Experiment gives U (298 K) a shear modulus of 83 GPa.

Experiment gives Al2O3 (R-3c, ceramic, α (corundum), 99.9% pure) a shear modulus of 159 GPa.

Experiment gives BeO a shear modulus of 159 GPa.

Experiments find that CaCO3 (Pnma, aragonite, isotropic aggregate value, 298 K) has a shear modulus of 38 GPa.